Reported measurements

GaAs (cubic) | measured | melting point 1510 K
Th | measured | melting point 2050 K
RbOH (I) | measured | melting point 656 K
TeI | measured | melting point 458 K
PuC | measured | melting point 1950 K
TiBe12 (hexagonal) | measured | melting point 1870 K
O (γ, triple point) | measured | melting point 54 K
NaHSO4 | measured | melting point 456 K
Cu2GeS3 (high-temperature form) | measured | melting point 1210 K
In2Te3 | measured | melting point 940 K
ZnSe (sphalerite) | measured | melting point 1790 K
ZrCl4 (under its own vapour pressure; sublimes at 607 K at 1 atm) | measured | melting point 710 K